As measured, KH2PO4 (at 532 nm, in the basal plane) is found to have a refractive index of 1.5.
As measured, Na3Li3Al2F12 (Ia-3d, at 671 nm, cryolithionite, garnet type) is found to have a refractive index of 1.3.
As measured, GaN (near the band-gap wavelength) is found to have a refractive index of 2.6.
As measured, KNbO3 (orthorhombic, least principal value) is found to have a refractive index of 2.2.
As measured, CdSe (P63mc, wurtzite, average between LO phonon and gap (n infinity), in the basal plane, 298 K) is found to have a refractive index of 2.5.
BaBe2Si2O7 (Pna21, at 589 nm, barylite, natural, Langban, greatest principal value) was studied experimentally, and its refractive index equals 1.7.
Cs (at 455 nm) was studied experimentally, and its refractive index equals 0.36.
As measured, AsS (at 600 nm, realgar, least principal value, 298 K) is found to have a refractive index of 2.5.
As measured, PbO (P4/nmm, at 589 nm, litharge, single value) is found to have a refractive index of 2.7.
As measured, ZnTe (long-wavelength limit, n infinity) is found to have a refractive index of 2.7.
Na0.4Ca0.6Al1.6Si2.4O8 (at 589 nm, labradorite, greatest principal value) was studied experimentally, and its refractive index equals 1.6.
As measured, CaF2 (far-infrared, low-frequency limit, not optical) is found to have a refractive index of 2.6.